Experiments find that Ni ((111) face, per H atom, for H) has a heat of adsorption of 63 kcal/mol.
Experiment gives Pd ((111) face, low coverage, constant up to 2/3 of maximum coverage, for CO) a heat of adsorption of 34 kcal/mol.
Experiments find that Ni (initial value, falls with coverage, for H2, 273 K) has a heat of adsorption of 25.6 kcal/mol.
Experiment gives W (film, for O2, 298 K) a heat of adsorption of 194 kcal/mol.